Some typical values of the band gap are 1.9 eV for Ga1.04In0.96P2 and 3.26 eV for Zn₃GaInS₆.